Experimental results

CdSe (Se-saturated crystals, for Se, 973 to 1273 K) by measurement -> diffusion prefactor D0 0.0026 cm²/s
Cu6Sn5 (η, tracer, bulk, for Sn) by measurement -> diffusion prefactor D0 0.0059 cm²/s